According to lab measurements, Pb2Cu(BO3)2 has a monoclinic angle β of 115.71 °.